Laboratory data

## CaNa2P2O7(H2O)4 (α)
Experimental results
monoclinic angle β: 106.3 °

## TbPO4 (monazite)
Experimental results
monoclinic angle β: 103.93 °

## KNi(H2O)2Al2(PO4)3 (monoclinic)
Experimental results
monoclinic angle β: 108.16 °

## LiV3O8 (layered monoclinic)
Experimental results
monoclinic angle β: 107.83 °

## CsHo(SO4)2(H2O)4
Experimental results
monoclinic angle β: 93.68 °

## OsSbSe (arsenopyrite type, 298 K)
Experimental results
monoclinic angle β: 113.4 °

## Ca2SiO4 (β)
Experimental results
monoclinic angle β: 85.45 °

## Pt5P2 (Pt5P2 type)
Experimental results
monoclinic angle β: 99.17 °